Measured properties

By experiment, one obtains for RuBe13 (D2_3) a superconducting temperature of 1.3 K. Measurements on Nb3Ir (amorphous, film, maximum value, totally amorphized by ion irradiation) yield a superconducting temperature of 5.7 K. Measurements on Nb3Be (Pm-3n, A15) yield a superconducting temperature of 10 K. Measurements on NbC yield a superconducting temperature of 11.6 K.